Q: What refractive index has been measured for BeAl2O4 (at 589 nm, chrysoberyl, natural alexandrite, Burma, greatest principal value)?
A: 1.755.

Task: give the experimental result for Mg3SO4B2O4(OH)2(H2O)4 (at 589 nm, sulfoborite, middle principal value).
Answer: refractive index 1.536

Task: give the experimental result for Ge (at 2500 nm).
Answer: refractive index 4.065

Q: What refractive index has been measured for MgF2 (amorphous, film)?
A: 1.38.

Task: give the experimental result for BN (P63/mmc, hexagonal, white light, fine-grained crystallites, in the basal plane).
Answer: refractive index 2.2

Q: What refractive index has been measured for NaBrO3 (at 672 nm, cubic)?
A: 1.6117.

Q: What refractive index has been measured for K2SiF6 (Fm-3m, at 589 nm, hieratite)?
A: 1.34.

Q: What refractive index has been measured for CaSO4 (Cmcm, at 589 nm, anhydrite, greatest principal value)?
A: 1.609.

Task: give the experimental result for SrF2 (Fm-3m).
Answer: refractive index 1.438

Q: What refractive index has been measured for ZnSe (band 0.5-20 um)?
A: 2.4.

Q: What refractive index has been measured for KAl3Si3O10(OH)2 (at 430 nm, muscovite, fast ray, thin mica sheet, in the basal plane)?
A: 1.607.

Q: What refractive index has been measured for NiSeO3(H2O)2 (at 589 nm, ahlfeldite, single value)?
A: 1.744.

Q: What refractive index has been measured for LiNbO3 (at 643.85 nm, grown from congruent melt, Li/Nb = 0.946, along c, 297.5 K)?
A: 2.2002.

Task: give the experimental result for KPb2(NbO3)5 (at 589 nm, least principal value).
Answer: refractive index 2.3883

Task: give the experimental result for Be2SiO4 (R-3, at 589 nm, phenakite, least principal value).
Answer: refractive index 1.654

Q: What refractive index has been measured for ZrSiO4 (I41/amd, at 589 nm, zircon, natural lunar, colorless, in the basal plane)?
A: 1.925.